Measured properties

Q: What melting point has been measured for WF6 (cubic)?
A: 275.2 K.

Task: give the experimental result for NaReO4.
Answer: melting point 693 K

Task: give the experimental result for Cu2SiS3 (high-temperature phase).
Answer: melting point 1200 K

Q: What melting point has been measured for Mo?
A: 2872 K.

Task: give the experimental result for CsAu.
Answer: melting point 863 K

Task: give the experimental result for Fe2P (P-62m, Fe2P type).
Answer: melting point 1643 K

Q: What melting point has been measured for LiH (recommended value for pure LiH, extrapolated from binary mixtures)?
A: 965 K.

Q: What melting point has been measured for Si (amorphous, film)?
A: 1420 K.

Task: give the experimental result for Ta2N (hexagonal, nitrogen loss on heating).
Answer: melting point 3223 K

Q: What melting point has been measured for Sm2S3?
A: 1993 K.

Task: give the experimental result for Kr (solid, bulk).
Answer: melting point 116 K

Task: give the experimental result for PbSeO3.
Answer: melting point 953 K

Task: give the experimental result for Ti3O5 (B (high-temperature solid)).
Answer: melting point 2047 K

Task: give the experimental result for Cu3DyS3 (P-3, trigonal).
Answer: melting point 1523 K

Q: What melting point has been measured for CrBe2 (P63/mmc, C14 Laves)?
A: 2077 K.

Q: What melting point has been measured for Mg?
A: 925 K.